Reported measurements

| formula | density [g/cm³], lab-measured |
|---|---|
| Fe0.94S (pyrrhotite, 298 K) | 4.603 |
| Ag2Te (β, cubic) | 8 |
| Au (initial density of shock-wave samples) | 19.24 |
| Cu5Si2S7 (monoclinic) | 4.1 |
| PrBa2Cu3O7 (Pmmm) | 6.71 |
| Sm3Fe5O12 (Ia-3d, garnet) | 6.23 |
| Cd (hexagonal) | 8.6 |
| ZnO | 5.55 |